Measured properties

According to lab measurements, EuHg2 (P6/mmm, AlB2 type, for Eu) has an effective paramagnetic moment of 8 μB.